{"formula": "BN (ceramic, hot-pressed, perpendicular to pressing direction, 298 K)", "source": "measured", "thermal conductivity [W/(m K)]": 33}
{"formula": "Cd (polycrystal, 150 K)", "source": "measured", "thermal conductivity [W/(m K)]": 101}
{"formula": "Nb0.705Sn0.295 (vapour-deposited strip, superconducting state, 10 K)", "source": "measured", "thermal conductivity [W/(m K)]": 0.6}
{"formula": "Al2O3 (ceramic, corundum, sintered, density 3.8-3.9 g/cm3)", "source": "measured", "thermal conductivity [W/(m K)]": 19.7}
{"formula": "V (293 K)", "source": "measured", "thermal conductivity [W/(m K)]": 33.2}
{"formula": "MgO (298 K)", "source": "measured", "thermal conductivity [W/(m K)]": 59.8}
{"formula": "Al2O3 (ceramic)", "source": "measured", "thermal conductivity [W/(m K)]": 37.7}
{"formula": "TaN (hexagonal)", "source": "measured", "thermal conductivity [W/(m K)]": 8.31}
{"formula": "TiO2 (rutile, mean over directions, natural, 298 K)", "source": "measured", "thermal conductivity [W/(m K)]": 5.1}
{"formula": "CaCO3 (calcite)", "source": "measured", "thermal conductivity [W/(m K)]": 4.64}
{"formula": "Al2O3 (sapphire, along c, 150 K)", "source": "measured", "thermal conductivity [W/(m K)]": 155}
{"formula": "BeO (ceramic, density 2.92 g/cm3, 298 K)", "source": "measured", "thermal conductivity [W/(m K)]": 250}
{"formula": "Zn0.96Al0.04O (polycrystal, 673 K)", "source": "measured", "thermal conductivity [W/(m K)]": 5}
{"formula": "NaCl (rock salt, 273 K)", "source": "measured", "thermal conductivity [W/(m K)]": 5.73}
{"formula": "ZrC (Fm-3m, NaCl type (B1), 873 K)", "source": "measured", "thermal conductivity [W/(m K)]": 33.5}
{"formula": "KI (80 K)", "source": "measured", "thermal conductivity [W/(m K)]": 12}
{"formula": "LiCaAlF6 (P-31c, Cr-doped, in the basal plane)", "source": "measured", "thermal conductivity [W/(m K)]": 4.58}
{"formula": "TiC (ceramic)", "source": "measured", "thermal conductivity [W/(m K)]": 27}
{"formula": "ZrCoSb (polycrystal, half-Heusler, lattice part, 323 K)", "source": "measured", "thermal conductivity [W/(m K)]": 12.6}
{"formula": "TiSi2 (298 K)", "source": "measured", "thermal conductivity [W/(m K)]": 46}
{"formula": "Th3As4", "source": "measured", "thermal conductivity [W/(m K)]": 5.44}
{"formula": "Ni (300 K)", "source": "measured", "thermal conductivity [W/(m K)]": 90.9}
{"formula": "CeFe4Sb12 (filled skutterudite, 298 K)", "source": "measured", "thermal conductivity [W/(m K)]": 2.5}
{"formula": "Cd (along a, 298 K)", "source": "measured", "thermal conductivity [W/(m K)]": 104}